Reported measurements

formula & method & density [kg/m³] \\
\hline
Ni (commercially pure Ni 200) & experiment & 8880 \\
LiNO3(H2O)3 & experiment & 1580 \\
V2O5 & experiment & 3360 \\
Sn (tetragonal, solid at the melting point, 505 K) & experiment & 7170 \\
U & experiment & 18900 \\
In (bct) & experiment & 7310 \\
MoB2 (P6/mmm, AlB2 type) & experiment & 7780 \\
Y2(SO4)3(H2O)8 & experiment & 2560 \\
V2WO6 (P42/mnm) & experiment & 6560 \\
Pb3O4 (red lead) & experiment & 9100 \\
Cr (298 K) & experiment & 7190 \\
H2O (ice, ice, average of three data sets, 133.15 K) & experiment & 932 \\